Values from experiment

Ca5H2(AsO4)4(H2O)9 (at 589 nm, ferrarisite) | measured | refractive index 1.6
Ca2B14O23(H2O)8 (at 589 nm, ginorite) | measured | refractive index 1.5
SiO2 (at 100000 nm, along c) | measured | refractive index 2.2
Al2O3 (R-3c, at 589 nm, corundum, natural mineral) | measured | refractive index 1.8
SiO (film, typical average for coatings) | measured | refractive index 1.9
SiO2 (amorphous, at 248.2 nm, fused silica) | measured | refractive index 1.5
FeAsO4(H2O)2 (at 589 nm, scorodite, least principal value) | measured | refractive index 1.8
ZnS (film, at 633 nm, 100 nm thick film) | measured | refractive index 2.3
Ag (at 440 nm) | measured | refractive index 0.046
CaSiO3 (at 589 nm, wollastonite) | measured | refractive index 1.6
K2Fe(SO4)2(H2O)6 (at 656 nm, greatest principal value) | measured | refractive index 1.5
CaC2O4(H2O) (P21/c, at 589 nm, whewellite, middle principal value) | measured | refractive index 1.6
MnO (at 589 nm, manganosite) | measured | refractive index 2.2
NH4Br (at 589 nm, solid, cubic) | measured | refractive index 1.7
KPO3 (at 589 nm, in the basal plane) | measured | refractive index 1.5
As2S3 (amorphous, at 400 nm) | measured | refractive index 3.1